Laboratory data

formula	extinction coefficient (experimental)
GaAs (at 187.8 nm, 298 K)	2.047
Ge (at 1060 nm, 298 K)	0.1
Mo (at 13.5 nm, from tabulated atomic scattering factors)	0.00643
Mn (at 1215 nm)	4.74
Au (film, at 600 nm)	2.897
Au (at 10600 nm)	55.9
Fe3O4 (at 577.5 nm)	0.68
Al (at 1240 nm)	12.464
K (film, at 404.7 nm, evaporated)	0.71
TaSi2 (P6222, at 590.4 nm, C40, in the basal plane)	2.652
Nb (at 561 nm, bulk sample)	2.34
Si (amorphous, at 632 nm, 298 K)	0.4
Mo (at 610 nm, 298 K)	3.49
Ag (film, at 550 nm)	3.32
Ni (at 2250 nm)	9.2
GaAs (at 488 nm, 298 K)	0.48